Values from experiment

Task: give the experimental result for Tc (P63/mmc, hcp).
Answer: superconducting temperature 7.81 K

Q: What superconducting temperature has been measured for Nb (plastically deformed, 7% thickness reduction)?
A: 9.255 K.

Q: What superconducting temperature has been measured for La1.85Sr0.15CuO4 (hole-doped)?
A: 34 K.

Task: give the experimental result for Hg0.8Cr0.2Ba2CuO4.1 (1201, midpoint, annealed in oxygen flow).
Answer: superconducting temperature 57 K

Task: give the experimental result for Bi2Sr2Ca2Cu3O10 (film, 2223, zero resistance, post-annealed at 760 C for 1 h in air).
Answer: superconducting temperature 66 K

Q: What superconducting temperature has been measured for Ti3Sb?
A: 5.8 K.

Q: What superconducting temperature has been measured for HgBa2Ca3Cu4O10 (Hg-1234, onset)?
A: 113 K.

Q: What superconducting temperature has been measured for C8.8K (Grafoil-based intercalation compound, half of perfect diamagnetism)?
A: 0.12 K.

Task: give the experimental result for La3Se4 (I-43d, D7_3).
Answer: superconducting temperature 8.6 K

Q: What superconducting temperature has been measured for SrPd2Sb2 (P4/nmm, polycrystal, CaBe2Ge2 type, low-Tc (1.4 K) superconducting phase, minor impurity phase present)?
A: 1.4 K.

Q: What superconducting temperature has been measured for Ag0.76Al0.24?
A: 0.05 K.

Task: give the experimental result for V3Si (zero magnetic field).
Answer: superconducting temperature 17.1 K

Task: give the experimental result for Ti (high purity, Mn <5 ppm, Fe <2 ppm).
Answer: superconducting temperature 0.42 K

Q: What superconducting temperature has been measured for FeSe (monolayer, monolayer on SrTiO3, approximate)?
A: 65 K.

Task: give the experimental result for Ti0.4Mo0.6 (Im-3m, polycrystal, β, quenched from 1100 °C).
Answer: superconducting temperature 1.4 K

Task: give the experimental result for Ti0.84Mo0.16 (zero field).
Answer: superconducting temperature 4.25 K

Q: What superconducting temperature has been measured for Nb0.118Mo0.313Ru0.398Rh0.071Pd0.100 (P63/mmc, hcp)?
A: 5.58 K.

Task: give the experimental result for Mo6Se7Br.
Answer: superconducting temperature 7.1 K

Q: What superconducting temperature has been measured for La1.85Sr0.15CuO4 (La-214)?
A: 39 K.

Q: What superconducting temperature has been measured for Pb (pure crystalline metal)?
A: 7.2 K.

Task: give the experimental result for Tl2Ba2Ca2Cu3O10 (oxygen stoichiometry approximate).
Answer: superconducting temperature 125 K

Q: What superconducting temperature has been measured for Bi2Sr2Ca2Cu3O10 (Bi-2223, tetragonal layered perovskite)?
A: 108 K.

Q: What superconducting temperature has been measured for SiZr3 (PTi3 type)?
A: 0.5 K.

Q: What superconducting temperature has been measured for HgBa2Ca2Cu3O8 (Hg-1223, ambient pressure)?
A: 134 K.

Task: give the experimental result for NdO0.82F0.18FeAs.
Answer: superconducting temperature 50.5 K

Q: What superconducting temperature has been measured for Nb3Ge (amorphous, film)?
A: 3.9 K.

Task: give the experimental result for Nb0.6Mo0.4 (Im-3m, bcc).
Answer: superconducting temperature 0.6 K

Task: give the experimental result for NbC0.83 (partially ordered Nb6C5, approximate).
Answer: superconducting temperature 1.1 K

Q: What superconducting temperature has been measured for Nb60Rh40 (amorphous, liquid quenched)?
A: 4.8 K.

Task: give the experimental result for CaBi3 (half of normal resistance lost).
Answer: superconducting temperature 2 K

Q: What superconducting temperature has been measured for Nb (Im-3m, bcc)?
A: 9.2 K.

Q: What superconducting temperature has been measured for Hg0.8Mo0.2Ba2Ca2Cu3O8.4 (1223, after annealing, midpoint, nominal composition before annealing)?
A: 131 K.